Measured properties

Researchers measured Co75B10Si15 (polycrystal, hcp, extrapolated to 0 K, 0 K) and found that its saturation moment per atom is 0.7727 μB.
Researchers measured MnSi (field-induced ferromagnetic state, helical in zero field, 0 K) and found that its saturation moment per atom is 0.2 μB.
When UCu2Ge2 (I4/mmm) is measured, the saturation moment per atom is 0.176 μB.
When Cu0.5Fe0.5Cr2S2.5Se1.5 (Fd-3m, polycrystal, spinel, 0 K) is measured, the saturation moment per atom is 0.409 μB.